formula, source, refractive index
"TlCl (at 750 nm, thin-film databook value)", experimental, 2.2
"CaSO4(H2O)2 (at 589 nm, gypsum, middle principal value)", experimental, 1.525
"MgCrO4(H2O)7 (at 656.3 nm, orthorhombic, least principal value)", experimental, 1.5131
"NaNO2 (at 435.8 nm, along c)", experimental, 1.69
"UO2(OH)Cl(H2O) (at 589 nm, least principal value)", experimental, 1.639
"CaO (Fm-3m, at 589 nm, lime, cubic)", experimental, 1.84
"RbH2PO4 (at 694 nm, along c, 293 K)", experimental, 1.47
"ZrSiO4 (at 589 nm, zircon, high-type zircon, least principal value)", experimental, 1.925
"CaBe2(PO4)2 (Pmmm, at 589 nm, hurlbutite, least principal value)", experimental, 1.595
"Na0.87Ca0.13Al1.13Si2.87O8 (at 589 nm, plagioclase (oligoclase-albite), natural, An13, least principal value)", experimental, 1.5341
"Zn2(AsO4)(OH) (at 589 nm, adamite, natural crystal from Mapimi; indices vary with composition, least principal value)", experimental, 1.722
"Ni (film, at 440 nm, evaporated)", experimental, 1.56
"Ca2Al2V(SiO4)3(OH) (at 589 nm, mukhinite, greatest principal value)", experimental, 1.755
"TiO2 (film, at 650 nm, substrate at 200 C)", experimental, 2.27
"PbSO4 (at 589 nm, anglesite, single value)", experimental, 1.8823
Na2SO4 (298 K), experimental, 1.464